Measured properties

Experiment gives InAs (F-43m) a Young's modulus of 74 GPa. Experiment gives Cd (polycrystal, annealed, commercial purity) a Young's modulus of 55.158 GPa. Experiments find that (ZrO2)0.97(Y2O3)0.03 (ceramic, partially stabilized zirconia, 3 mol% Y2O3) has a Young's modulus of 205 GPa. Experiment gives ZnS (Irtran-2) a Young's modulus of 96.5 GPa. Experiment gives Nd (derived from other measured elastic data) a Young's modulus of 37.9 GPa. Experiment gives Pd (unannealed, 283 K) a Young's modulus of 100.9 GPa. Experiments find that Ti (polycrystal, annealed, commercial purity) has a Young's modulus of 120 GPa. Experiments find that Ni2CoFeV0.5Mo0.2 (polycrystal, 298 K) has a Young's modulus of 195.7 GPa. Experiments find that Si3N4 (amorphous, film) has a Young's modulus of 150 GPa. Experiments find that Nb (293 K) has a Young's modulus of 96.5 GPa. Experiment gives Al2O3 (ceramic, corundum) a Young's modulus of 407 GPa. Experiment gives Ni0.51Ti0.49 (polycrystal, 315 K) a Young's modulus of 64 GPa. Experiment gives Au (along [100]) a Young's modulus of 41.1 GPa. Experiment gives BN (ceramic, hexagonal, hot-pressed, anisotropic, parallel direction, 1273 K) a Young's modulus of 11.4 GPa. Experiments find that Er has a Young's modulus of 74 GPa. Experiments find that MgO (ceramic, 293 K) has a Young's modulus of 315 GPa.